Experimental results

formula, source, activation energy of ionic conduction [eV]
Li10SiP2S12 (for Li), experimental, 0.3
"RbAg4I5 (approximate ionic migration energy, for Ag)", experimental, 0.09
"NaCl (extrinsic, low-temperature region, for Na)", experimental, 0.89
"NaAl11O17 (ceramic, beta alumina, polycrystalline, for Na)", experimental, 0.25